| composition | defect level above the valence band [meV], experimental |
|---|---|
| GaN (acceptor, approximate, from donor-acceptor pair emission, for Be) | 100 |
| Ge (acceptor, neutral, ground state, for Ga) | 10.97 |